| formula | bond length [Å], lab-measured |
|---|---|
| KPO2F2 (Pnma, BaSO4 type, for P-O) | 1.5 |
| S (rhombohedral, within S6 molecule, for S-S) | 2.1 |
| Pr (Im-3m, β, bcc, high-temperature phase, above 798 C, for Pr-Pr) | 3.6 |
| PuTe (Fm-3m, NaCl type (B1), for Pu-Te) | 3.1 |
| NiAs2 (r, pararammelsbergite, average of six distances, for Ni-As, 298 K) | 2.4 |
| Ca2SiO4 (Pnma, olivine, mean over both octahedral metal sites, for Ca-O, 297 K) | 2.4 |
| Mg(PO2Cl2)2(POCl3)2 (P-1, Mg-O(3), O of PO2Cl2 group, for Mg-O) | 2 |
| Cs8Mo30Se32 (R-3, within Mo(4) triangle, for Mo-Mo) | 2.6 |
| MnO2 (P42/mnm, pyrolusite (β, rutile type), average over coordination shell, for Mn-O) | 1.9 |
| Sb2O3 (Fd-3m, senarmontite (cubic), for Sb-O) | 2 |
| N2H6SO4 (for N-N) | 1.4 |
| TbMn6Sn6 (P6/mmm, HfFe6Ge6 type, for Tb-Sn) | 3 |